When ZnSO4(H2O)7 (0.25 wt% FeSO4·7H2O impurity, third cooling run, 2.81 K) is measured, the thermal conductivity is 0.79 W/(cm K).
Researchers measured Al (high purity, corrected for impurity scattering and thermal expansion, 200 K) and found that its thermal conductivity is 2.358 W/(cm K).
Researchers measured Sb (194 K) and found that its thermal conductivity is 0.296 W/(cm K).
When PbTe (cubic, 300 K) is measured, the thermal conductivity is 0.0219 W/(cm K).
Researchers measured GaAs (F-43m, zincblende, pure, 300 K) and found that its thermal conductivity is 0.54 W/(cm K).
When Cu (70 K) is measured, the thermal conductivity is 6.7 W/(cm K).
When Ge (cubic, 300 K) is measured, the thermal conductivity is 0.58 W/(cm K).
When Ti (70 K) is measured, the thermal conductivity is 0.356 W/(cm K).
Researchers measured Pb (194 K) and found that its thermal conductivity is 0.396 W/(cm K).
Researchers measured Fe (high-purity specimen, 300 K) and found that its thermal conductivity is 0.802 W/(cm K).
When ZnS (F-43m, zincblende, 300 K) is measured, the thermal conductivity is 0.26 W/(cm K).
Researchers measured KBr (78.2 K) and found that its thermal conductivity is 0.142 W/(cm K).
When Rh (293 K) is measured, the thermal conductivity is 1.507 W/(cm K).
When Ta (700 K) is measured, the thermal conductivity is 0.59 W/(cm K).
When AlP (cubic, 300 K) is measured, the thermal conductivity is 1.3 W/(cm K).
When Al2O3 (density 3.8 g/cm3) is measured, the thermal conductivity is 0.3 W/(cm K).
When Y2O3 (Nd-doped, 2.7e20 Nd per cm3, 199 K) is measured, the thermal conductivity is 0.2 W/(cm K).
When C (diamond, type IIa, 273.2 K) is measured, the thermal conductivity is 26.2 W/(cm K).
Researchers measured MgO (ceramic, 99.5% pure, 98% dense, recommended values, 300 K) and found that its thermal conductivity is 0.484 W/(cm K).
When Pd (Fm-3m, fcc, 298 K) is measured, the thermal conductivity is 0.71 W/(cm K).
Researchers measured Mg (high-purity specimen, 200 K) and found that its thermal conductivity is 1.59 W/(cm K).
When Fe (purity at least 99.9%, 1600 K) is measured, the thermal conductivity is 0.327 W/(cm K).
When Au (373 K) is measured, the thermal conductivity is 3.1 W/(cm K).
When ZnSO4(H2O)7 (doped with 1.0 wt% FeSO4.7H2O, first cooling run, 21.2 K) is measured, the thermal conductivity is 0.119 W/(cm K).